{"formula": "Fe2.96Mg0.04O4 (Fd-3m, spinel)", "source": "measured", "unit cell": "a = 8.398 Å"}
{"formula": "Ge1.3Sn0.7Sb2Te5 (trigonal)", "source": "measured", "unit cell": "a = 4.258 Å, c = 17.366 Å"}
{"formula": "NdCo0.5Ge1.5 (P6/mmm, AlB2 type)", "source": "measured", "unit cell": "a = 4.144 Å, c = 4.151 Å"}
{"formula": "KCrOF4 (powder, orthorhombic)", "source": "measured", "unit cell": "a = 13.24 Å, b = 10.31 Å, c = 8.32 Å"}
{"formula": "Sr2Bi2O5 (orthorhombic)", "source": "measured", "unit cell": "a = 14.261 Å, b = 6.16 Å, c = 7.642 Å"}
{"formula": "MoC (γ hexagonal (B_h))", "source": "measured", "unit cell": "a = 2.898 Å, c = 2.809 Å"}
{"formula": "TiC (P63/mmc, hexagonal martensite, deformation-induced martensite)", "source": "measured", "unit cell": "a = 3.06 Å"}
{"formula": "SrUF6 (P63/mmc, LaF3 type (tysonite))", "source": "measured", "unit cell": "a = 4.111 Å, c = 7.304 Å"}
{"formula": "Ba(Ni0.5W0.5)O3 (Fm-3m, (NH4)3FeF6 type)", "source": "measured", "unit cell": "a = 8.066 Å"}
{"formula": "CuSe (P63/mmc, α, klockmannite, sub-cell)", "source": "measured", "unit cell": "a = 3.939 Å, c = 17.25 Å"}
{"formula": "Ge30.5P15.5Se8 (Fm-3, clathrate-I superstructure)", "source": "measured", "unit cell": "a = 20.406 Å"}
{"formula": "UO3 (UO3(I), hexagonal, orthohexagonal axes)", "source": "measured", "unit cell": "a = 6.864 Å, b = 3.963 Å, c = 4.16 Å"}
{"formula": "EuFBr (P4/nmm, PbFCl type)", "source": "measured", "unit cell": "a = 4.219 Å, c = 7.312 Å"}
{"formula": "ScTe (P63/mmc, NiAs type, 298 K)", "source": "measured", "unit cell": "a = 4.12 Å, c = 6.748 Å"}
{"formula": "SrCeO3 (distorted perovskite, pseudocubic cell, structure distorted)", "source": "measured", "unit cell": "a = 4.27 Å"}
{"formula": "Al2(SO4)3(H2O)14 (meta-alunogen)", "source": "measured", "unit cell": "a = 12.25 Å, b = 13.95 Å, c = 15.95 Å"}
{"formula": "AgAlTe2 (I-42d, chalcopyrite, 300 K)", "source": "measured", "unit cell": "a = 6.3 Å"}
{"formula": "SrAlSiN3 (orthorhombic)", "source": "measured", "unit cell": "a = 9.809 Å, b = 5.756 Å, c = 5.166 Å"}
{"formula": "PbBi2S4 (galenobismutite, orthorhombic)", "source": "measured", "unit cell": "c = 4.076 Å"}
{"formula": "Zn2GeO4", "source": "measured", "unit cell": "a = 14.22 Å, c = 9.48 Å"}
{"formula": "ZrF4 (monoclinic)", "source": "measured", "unit cell": "a = 9.57 Å, b = 9.93 Å, c = 7.73 Å"}
{"formula": "NaCaPO4 (buchwaldite)", "source": "measured", "unit cell": "c = 6.737 Å"}
{"formula": "Tl0.2Mg0.1Ti0.9O2 (I4/m, hollandite type)", "source": "measured", "unit cell": "a = 10.181 Å, c = 2.975 Å"}
{"formula": "NaEuO2 (tetragonal α-LiFeO2 structure)", "source": "measured", "unit cell": "a = 4.676 Å, c = 10.55 Å"}